Laboratory data

When GePb3(OH)6(SO4)2(H2O)3 (fleischerite, calculated from cell) is measured, the density is 4.6 g/cm³.

When CaB2Si2O8 (danburite, specific gravity of mineral) is measured, the density is 3 g/cm³.

When NiTi (β) is measured, the density is 6.5 g/cm³.

When Pt (initial density of shock-test sample) is measured, the density is 21 g/cm³.

When Ba0.9La0.115TiO3.0725 (powder, perovskite, La-doped, cation-deficient) is measured, the density is 6 g/cm³.

Researchers measured MgAl2O4 (Fd-3m, spinel, theoretical density) and found that its density is 3.6 g/cm³.

When CO (α, 21 K) is measured, the density is 1 g/cm³.

Researchers measured VSi2 (hexagonal) and found that its density is 4.5 g/cm³.

When H6TeO6 (α) is measured, the density is 3.1 g/cm³.

When NaAlSiO4 (nepheline) is measured, the density is 2.6 g/cm³.

When H2SeO4 is measured, the density is 3 g/cm³.

Researchers measured SiO2 (quartz, specific gravity, gem quartz with mineral inclusions) and found that its density is 2.6 g/cm³.

When Al65Cu25V5Ti5 (amorphous, melt-spun) is measured, the density is 4 g/cm³.

When Zn (polycrystal, commercial, 0.08% Pb, hot-rolled) is measured, the density is 7.1 g/cm³.

Researchers measured MnS (Fm-3m, halite type, X-ray density) and found that its density is 4.1 g/cm³.

When Pb5S2I6 (monoclinic) is measured, the density is 6.6 g/cm³.